| composition | density [g/cm³], lab-measured |
|---|---|
| SiC (ceramic, sintered, then hot isostatically pressed) | 3.21 |
| BaCoF4 (Cmc21) | 4.98 |